Values from experiment

Measurements on C60 (3D-polymerized fullerite, ultrahard, quenched after synthesis at 13 GPa and 1770 K) yield a transverse speed of sound of 8.7 km/s. By experiment, one obtains for WC (ceramic, hot-pressed, 2.8 wt% W2C, about 1% porosity) a transverse speed of sound of 4.3 km/s. Measurements on Pd77.5Ag6Si16.5 (amorphous, 298 K) yield a transverse speed of sound of 1.7 km/s. By experiment, one obtains for SiO2 (amorphous, fused quartz, hypersonic, specimen A, 318 K) a transverse speed of sound of 3.72 km/s. By experiment, one obtains for NaCl0.37Br0.63 (Fm-3m, rock salt, Hill average from single-crystal elastic constants, 300 K) a transverse speed of sound of 2.075 km/s. By experiment, one obtains for Mn2GeO4 (Pnma, polycrystal, olivine structure, bulk density 4.72 g/cm3) a transverse speed of sound of 3.39 km/s. Measurements on CaCO3 (calcite, isotropic polycrystalline average) yield a transverse speed of sound of 3.44 km/s. By experiment, one obtains for LiTaO3 (polarised along [100], along [010], 293 K) a transverse speed of sound of 3.529 km/s. By experiment, one obtains for Zn (298 K) a transverse speed of sound of 2.44 km/s. By experiment, one obtains for La0.75Fe3CoSb12 (Im-3, skutterudite, over 95% dense, 298 K) a transverse speed of sound of 2.66 km/s. By experiment, one obtains for TlInSe2 (tetragonal, along [100], 293 K) a transverse speed of sound of 1.35 km/s. By experiment, one obtains for Al (orientation average, 298 K) a transverse speed of sound of 3.04 km/s.